Measured properties

By experiment, one obtains for Si (Fd-3m, diamond type) a cohesive energy of 4.68 eV per atom. By experiment, one obtains for Mn (heat of sublimation at 25 C, 298 K) a cohesive energy of 3.02 eV per atom. Measurements on FeS2 (Pa-3, pyrite) yield a cohesive energy of 3.92 eV per atom. By experiment, one obtains for Ar (solid, approximate value) a cohesive energy of 0.08 eV per atom. Measurements on RbCl (Fm-3m, NaCl structure) yield a cohesive energy of 3.31 eV per atom. Measurements on MgS yield a cohesive energy of 4 eV per atom. Measurements on Pb yield a cohesive energy of 2.031 eV per atom. By experiment, one obtains for As2S3 a cohesive energy of 3.32 eV per atom. Measurements on Cl2 (solid, heat of atomization at melting point) yield a cohesive energy of 1.39 eV per atom. Measurements on FeS2 (pyrite) yield a cohesive energy of 3.92 eV per atom. By experiment, one obtains for GeI2 a cohesive energy of 2.31 eV per atom. Measurements on C (diamond) yield a cohesive energy of 7.62 eV per atom.